KCl (for Ag, 470 to 920 K) by measurement -> activation energy of diffusion 40.6 kJ/mol
Mg (polycrystal, for Fe, 673 to 873 K) by measurement -> activation energy of diffusion 88.8 kJ/mol
Ag (for Ag) by measurement -> activation energy of diffusion 188.4 kJ/mol
Cr0.328Fe0.149Ni0.523 (polycrystal, for Fe, 1286 to 1536 K) by measurement -> activation energy of diffusion 273 kJ/mol
Al (for Ga, 680 to 926 K) by measurement -> activation energy of diffusion 123 kJ/mol
NaCl (for Na, 550 to 820 K) by measurement -> activation energy of diffusion 81.2 kJ/mol
Sn (for Sb, along [100], 470 to 500 K) by measurement -> activation energy of diffusion 123 kJ/mol
Fe (Im-3m, bcc, below 1183 K, for Fe) by measurement -> activation energy of diffusion 294 kJ/mol